Values from experiment

According to lab measurements, TaN (298 K) has a formation enthalpy of -58.2 kcal/mol.